Values from experiment

- Zr (P63/mmc, α, hcp, 0.005 at.% Hf): volume thermal expansion coefficient (lab-measured) 17.68 10⁻⁶/K